## V1.3Nb1.3Mo0.4Al0.5Ga0.5 (Pm-3n, A15)
Experimental results
superconducting temperature: 9.2 K

## Tl2Ba2Ca2Cu3O10 (nominal formula, oxygen-deficient by unstated amount)
Experimental results
superconducting temperature: 122 K

## YBa2Cu3O7 (film, 123, complete transition, film on (100) SrTiO3, oxygen content not determined, minor second phases)
Experimental results
superconducting temperature: 88 K

## Nb3Ge (Pm-3n, film, A15, metastable, expanded epitaxial film)
Experimental results
superconducting temperature: 22 K

## As0.50Ni0.06Pd0.44 (C2)
Experimental results
superconducting temperature: 1.39 K

## Cu0.08TiSe2 (maximum of the doping dome)
Experimental results
superconducting temperature: 4.15 K

## Tl2Ba1.8Sr0.2CaCu2O8 (zero resistance)
Experimental results
superconducting temperature: 94 K

## Bi2Sr2CaCu2O8 (ceramic, Bi2212, onset, hot-deformed at 895 C, annealed at 850 C for 96 h)
Experimental results
superconducting temperature: 91 K

## In (film, deposited on cryogenic substrate)
Experimental results
superconducting temperature: 4.25 K

## Na2CsC60 (fcc, sample No. 2, a = 14.176 A)
Experimental results
superconducting temperature: 14 K

## Nb (bcc)
Experimental results
superconducting temperature: 9.25 K

## LuBa2Cu3O7 (nominal O7)
Experimental results
superconducting temperature: 85 K